Q: What heat capacity has been measured for CaP2O6 (constant value given for the temperature range, 287 to 371 K)?
A: 39.5 cal/(mol K).

Q: What heat capacity has been measured for H3BO3 (298 K)?
A: 19.61 cal/(mol K).

Q: What heat capacity has been measured for NbO (298 K)?
A: 9.86 cal/(mol K).

Task: give the experimental result for Na2SO4 (III, 298 K).
Answer: heat capacity 31.79 cal/(mol K)

Q: What heat capacity has been measured for Na2Si2O5 (amorphous, glass, analysed composition 1.0061Na2O-1.9937SiO2, 298.15 K)?
A: 37.61 cal/(mol K).

Task: give the experimental result for TlHF2 (298 K).
Answer: heat capacity 21.35 cal/(mol K)

Q: What heat capacity has been measured for SnO (292.5 K)?
A: 10.52 cal/(mol K).

Q: What heat capacity has been measured for MgCl2(H2O)1 (298 K)?
A: 27.55 cal/(mol K).

Task: give the experimental result for GeS (298 K).
Answer: heat capacity 11.42 cal/(mol K)

Q: What heat capacity has been measured for Fe2(SO4)3 (constant value given for the temperature range, 273 to 373 K)?
A: 66.2 cal/(mol K).

Task: give the experimental result for ThC1.93 (monoclinic, 298.15 K).
Answer: heat capacity 13.55 cal/(mol K)

Q: What heat capacity has been measured for Eu2O3 (monoclinic, 298 K)?
A: 29.192 cal/(mol K).

Task: give the experimental result for Pr (P63/mmc, dhcp).
Answer: heat capacity 6.45 cal/(mol K)

Q: What heat capacity has been measured for BeSO4(H2O)4 (298 K)?
A: 51.77 cal/(mol K).

Q: What heat capacity has been measured for Ga2O3 (β, 298 K)?
A: 22 cal/(mol K).

Q: What heat capacity has been measured for P4O10 (298 K)?
A: 50.6 cal/(mol K).